NbS2 (for Nb) | measured | effective paramagnetic moment 0.98 μB
Er3Ni7B2 (P63/mmc, for Ni) | measured | effective paramagnetic moment 1.2 μB
FeSi (P213, for Fe) | measured | effective paramagnetic moment 2.5 μB
Ni (for Ni) | measured | effective paramagnetic moment 1.6 μB
TmMn6Sn6 (for Mn) | measured | effective paramagnetic moment 3.5 μB
Mn5Ga6 (for Mn, 763 to 973 K) | measured | effective paramagnetic moment 4 μB
K3CuF6 (for Cu) | measured | effective paramagnetic moment 2.8 μB
KMnF3 (for Mn) | measured | effective paramagnetic moment 6.1 μB
YbInCu4 (polycrystal, Curie-Weiss fit 100-300 K, above valence transition, for Yb) | measured | effective paramagnetic moment 4.2 μB
Cs2WOCl5 (Fm-3m, K2PtCl6 type, for W) | measured | effective paramagnetic moment 1.6 μB
Er2Fe3Si5 (P4/mnc, Sc2Fe3Si5 type, for Er) | measured | effective paramagnetic moment 9.7 μB
(NH4)2Cu(SO4)2(H2O)6 (for Cu, 80 K) | measured | effective paramagnetic moment 1.9 μB